Experimental results

Experiments find that MnP4O11 (P21/n polymorph, unique axis c, gamma 97.30 deg) has a unit cell of a = 8.608 Å, b = 8.597 Å, c = 12.464 Å.

Experiments find that KCrS2 (R-3m, NaHF2 type, hexagonal axes) has a unit cell of a = 3.62 Å, c = 21.16 Å.

Experiment gives AgSCN a unit cell of a = 8.774 Å, b = 7.927 Å, c = 8.182 Å.

Experiment gives Mn (beta-Mn (A13)) a unit cell of a = 6.3 Å.